Values from experiment

| composition | unit cell, experimental |
|---|---|
| ZrO2 (Fm-3m, cubic fluorite, 2673 K) | a = 5.272 Å |
| CdCr1.62Ti0.42Se4 (cubic) | a = 10.745 Å |
| SmFBr (P4/nmm, PbFCl type) | a = 4.235 Å, c = 7.316 Å |
| K2Zn3(SeO3)4 | a = 11.358 Å, b = 8.609 Å, c = 13.682 Å |
| FeAsSe (arsenopyrite type, 298 K) | a = 5.95 Å |
| TiFe2 (P63/mmc, MgZn2 type, 64.6 at% Fe) | a = 4.777 Å, c = 7.807 Å |
| B2MgNi2.5 (P6222) | a = 4.887 Å, c = 8.789 Å |
| (La0.19Sm0.21Dy0.21Er0.20Gd0.19)2O3 (powder, B-type (monoclinic, Sm2O3 type), laser melted, annealed 60 days, 298 K) | a = 14.18 Å, b = 3.584 Å, c = 8.797 Å |